{"formula": "Th (beta, for N, 1723 to 1988 K)", "source": "measured", "activation energy of diffusion [kJ/mol]": 71.1}
{"formula": "Zr (polycrystal, β, high-energy term of two-exponential fit, for Zr, 1173 to 2023 K)", "source": "measured", "activation energy of diffusion [kJ/mol]": 272.98}
{"formula": "Mg2SiO4 (forsterite, for O, along [100], 1548 to 1833 K)", "source": "measured", "activation energy of diffusion [kJ/mol]": 324.3}
{"formula": "Be (for Ni, 1073 to 1523 K)", "source": "measured", "activation energy of diffusion [kJ/mol]": 243}
{"formula": "Ni (below 631 K, for H)", "source": "measured", "activation energy of diffusion [kJ/mol]": 40.3}
{"formula": "Fe0.791Cr0.209 (for Fe, 973 to 1098 K)", "source": "measured", "activation energy of diffusion [kJ/mol]": 215.6}
{"formula": "Fe2O3 (polycrystal, α, for Fe, 1223 to 1323 K)", "source": "measured", "activation energy of diffusion [kJ/mol]": 418.8}
{"formula": "Fe (Im-3m, bcc, below 1183 K, for C)", "source": "measured", "activation energy of diffusion [kJ/mol]": 80.3}
{"formula": "MgO (extrinsic, undoped crystal with Si impurity, for Cr, 1573 to 1873 K)", "source": "measured", "activation energy of diffusion [kJ/mol]": 293}
{"formula": "Cu0.771Ni0.229 (for Cu, 1136 to 1385 K)", "source": "measured", "activation energy of diffusion [kJ/mol]": 231.5}
{"formula": "Au (for Te, 909 to 1145 K)", "source": "measured", "activation energy of diffusion [kJ/mol]": 141.1}
{"formula": "Fe (Im-3m, α (bcc), for C)", "source": "measured", "activation energy of diffusion [kJ/mol]": 75.7}
{"formula": "Zn (for Zn, along c, 513 to 691 K)", "source": "measured", "activation energy of diffusion [kJ/mol]": 91.6}
{"formula": "Al (for Si, 753 to 893 K)", "source": "measured", "activation energy of diffusion [kJ/mol]": 136}
{"formula": "U (γ, for Mn, 1050 to 1350 K)", "source": "measured", "activation energy of diffusion [kJ/mol]": 58.2}
{"formula": "Zn0.9965Ag0.0035 (for Ag, in the basal plane, 593 to 688 K)", "source": "measured", "activation energy of diffusion [kJ/mol]": 115.8}